According to lab measurements, CdSe (P63mc, wurtzite, spin-orbit parameter, crystal field separate) has a spin-orbit splitting of the valence band of 420 meV.

According to lab measurements, InAs (cubic) has a spin-orbit splitting of the valence band of 380 meV.

In the laboratory, ZnO (P63mc, wurtzite, 6 K) shows a spin-orbit splitting of the valence band of -3.5 meV.

In the laboratory, Si (from boron acceptor ionisation energies to the p1/2 and p3/2 bands) shows a spin-orbit splitting of the valence band of 42.62 meV.

In the laboratory, CdSe (P63mc, wurtzite) shows a spin-orbit splitting of the valence band of 418 meV.